Researchers measured InSb (n-type, with Ag, 77 K) and found that its Schottky barrier for electrons is 0.17 eV. Researchers measured ZnO (n-type, clean surface, with Pd) and found that its Schottky barrier for electrons is 0.83 eV. When Si (n-type Si, with Ru) is measured, the Schottky barrier for electrons is 0.79 eV. Researchers measured Si (CoSi2 on bulk Si substrate, approximate value, with CoSi2) and found that its Schottky barrier for electrons is 0.63 eV. Researchers measured GaAs (sputtered contact, with Mo) and found that its Schottky barrier for electrons is 0.8 eV. Researchers measured SiO2 (amorphous, film, photoelectric threshold, metal into oxide, with W, 300 K) and found that its Schottky barrier for electrons is 3.6 eV. When SiC (P63mc, (0001) face, 4H, Ni annealed at 700 C, with Ni2Si) is measured, the Schottky barrier for electrons is 1.6 eV. Researchers measured ZnO ((000-1) face, chemically cleaned, air-exposed, highest value, ideality factor 1.06, with Ag) and found that its Schottky barrier for electrons is 0.99 eV. Researchers measured ZnO (film, typical value, reactively sputtered (oxidised) metal contact, with Pt) and found that its Schottky barrier for electrons is 0.9 eV. Researchers measured GaAs (n-type, amorphous alloy contact, annealed 350 C 48 h, with Ir56Ta44) and found that its Schottky barrier for electrons is 0.76 eV. Researchers measured GaAs (n-type, highest reported value, with Pb, 300 K) and found that its Schottky barrier for electrons is 0.91 eV. Researchers measured Si ((111) face, isopropyl-terminated n-Si, with Hg) and found that its Schottky barrier for electrons is 0.8 eV. Researchers measured SiC (6H, n-type, C face, with Al, 300 K) and found that its Schottky barrier for electrons is 0.25 eV. Researchers measured CuInSe2 (I-42d, chalcopyrite, effective barrier height, with Au) and found that its Schottky barrier for electrons is 0.5 eV. When SiO2 (amorphous, film, thermally grown oxide, with Au) is measured, the Schottky barrier for electrons is 4.2 eV. Researchers measured GaAs (with Cr, 300 K) and found that its Schottky barrier for electrons is 0.77 eV. Researchers measured SiC (P63mc, 4H, C face, zero-field barrier, with Ni) and found that its Schottky barrier for electrons is 1.6 eV. Researchers measured SiC (P63mc, (0001) face, 6H, n-type, Si-face, contact annealed at 600 C, may have reacted to silicide, with Co) and found that its Schottky barrier for electrons is 1.1 eV. When Si (mechanically exfoliated graphene contact, n-type Si, approximate, with C, 298 K) is measured, the Schottky barrier for electrons is 0.41 eV. Researchers measured InP ((110) face, n-type, chemically etched surface, with Ni, 183 K) and found that its Schottky barrier for electrons is 0.36 eV. Researchers measured SrTiO3 (Nb-doped, TiO2-terminated interface, local barrier, with SrRuO3, 300 K) and found that its Schottky barrier for electrons is 1.1 eV. Researchers measured SiC (P63mc, film, (0001) face, 4H, n-type, as deposited, with Mo) and found that its Schottky barrier for electrons is 1 eV. When Si ((100) face, n-type, with IrSi3) is measured, the Schottky barrier for electrons is 0.94 eV. Researchers measured CdS (in hydrogen, with Ru) and found that its Schottky barrier for electrons is 0.75 eV. Researchers measured GaAs (approximate, unannealed contact, with Al) and found that its Schottky barrier for electrons is 0.7 eV. When ZnS (vacuum-cleaved, with Al) is measured, the Schottky barrier for electrons is 0.8 eV. When Si (n-type, laterally homogeneous contact, mean of 13 data, with Au) is measured, the Schottky barrier for electrons is 0.83 eV. Researchers measured Si (n-type Si, electrochemically deposited polycrystalline metal, with In) and found that its Schottky barrier for electrons is 0.66 eV. When GaAs (n-type, CE surface, with Al, 300 K) is measured, the Schottky barrier for electrons is 0.8 eV. Researchers measured SiC (P63mc, 4H, n-type, contact annealed 600 C 10 min in Ar, with Ti) and found that its Schottky barrier for electrons is 1.1 eV. When Si (n-type, with NiSi2) is measured, the Schottky barrier for electrons is 0.67 eV. Researchers measured InP (n-type, Pt deposited by in situ electrochemical process, with Pt) and found that its Schottky barrier for electrons is 0.86 eV.